Experimental results

Experiment gives LiBr a melting point of 553 °C.

Experiments find that K(NO2)0.14(NO3)0.86 (solid solution at melting-curve minimum) has a melting point of 320 °C.

Experiments find that HClO4 (solid, anhydrous) has a melting point of -101 °C.

Experiment gives SbI3 (trigonal) a melting point of 171 °C.

Experiment gives S6(NH)2 (1,4-diimide isomer) a melting point of 133 °C.

Experiments find that Mn11Si19 has a melting point of 1140 °C.

Experiment gives Mn (δ, bcc) a melting point of 1250 °C.

Experiments find that CaAl4 (incongruent, peritectic decomposition) has a melting point of 700 °C.

Experiments find that NbBr5 (orthorhombic) has a melting point of 268 °C.

Experiments find that HfB2 has a melting point of 3350 °C.

Experiments find that Hg2SnSe4 (incongruent) has a melting point of 580 °C.

Experiments find that Na2HPO4(H2O)12 has a melting point of 35 °C.